Values from experiment

- NiO (film, nonstoichiometric p-type NiOx, spin-coated sol-gel, direct-gap extrapolation, ellipsometry): optical gap (lab-measured) 3.6 eV
- AgGaGeS2Se2 (100 K): optical gap (lab-measured) 2.5 eV